Laboratory data

Task: give the experimental result for Na2SO3.
Answer: melting point 911 °C

Q: What melting point has been measured for Mg3Bi2?
A: 821 °C.

Q: What melting point has been measured for Rb3Cd2Cl7 (incongruent)?
A: 448 °C.

Task: give the experimental result for SnNi9Te13 (incongruent).
Answer: melting point 850 °C

Q: What melting point has been measured for SbBr3 (Pnma, β, SbCl3 type)?
A: 96 °C.

Task: give the experimental result for SiO2.
Answer: melting point 1722 °C

Q: What melting point has been measured for KNbOCl4 (table footnote: melts with decomposition)?
A: 428 °C.

Task: give the experimental result for Na (coarsely rounded value).
Answer: melting point 100 °C

Task: give the experimental result for Si (polycrystal, doped poly-Si).
Answer: melting point 1410 °C

Q: What melting point has been measured for UB12?
A: 2235 °C.

Task: give the experimental result for Ga.
Answer: melting point 29.78 °C

Task: give the experimental result for ZrO2 (ceramic, cubic, approximate, 6 mol% Y2O3 additive).
Answer: melting point 2700 °C

Q: What melting point has been measured for As2O3?
A: 312.3 °C.

Task: give the experimental result for Gd0.99Nd0.01VO4 (I41/amd, zircon, Nd-doped, nominally 1 at%).
Answer: melting point 1800 °C

Q: What melting point has been measured for Al(PO3)3 (approximate)?
A: 1525 °C.

Task: give the experimental result for V2O5 (orthorhombic).
Answer: melting point 681 °C

Task: give the experimental result for ICN (under pressure, sublimes at 1 atm).
Answer: melting point 146.5 °C

Q: What melting point has been measured for YbBr3?
A: 940 °C.

Q: What melting point has been measured for Ga2Sn2S5 (orthorhombic, congruent)?
A: 684 °C.

Q: What melting point has been measured for KGaSnSe4 (congruent)?
A: 746 °C.

Q: What melting point has been measured for SiO2 (in air)?
A: 1728 °C.

Q: What melting point has been measured for UAs (face-centred cubic)?
A: 2705 °C.

Task: give the experimental result for FeCl3(H2O)6 (hydrate loses water, 6 to 0).
Answer: melting point 37 °C

Q: What melting point has been measured for Ga2S3?
A: 1130 °C.

Q: What melting point has been measured for Na2B4O7(H2O)10 (borax)?
A: 75 °C.

Task: give the experimental result for ZnSe (P63mc, wurtzite, congruent).
Answer: melting point 1526 °C

Q: What melting point has been measured for GeH3SiF2SiF2H?
A: -4 °C.

Q: What melting point has been measured for NOCl (solid)?
A: -64.5 °C.

Task: give the experimental result for CaMgSi2O6 (diopside).
Answer: melting point 1390 °C

Task: give the experimental result for Fe2As (P4/nmm, Cu2Sb type (C38)).
Answer: melting point 930 °C

Task: give the experimental result for AlCl3.
Answer: melting point 194.5 °C

Task: give the experimental result for AuMg2.
Answer: melting point 795 °C